compound & method & formation enthalpy [kcal/mol] \\
\hline
MgOHCl & experiment & -191 \\
NbC (298 K) & experiment & -34 \\
MnS (amorphous, pink, precipitated, 298 K) & experiment & -51 \\
TiP (298 K) & experiment & -63 \\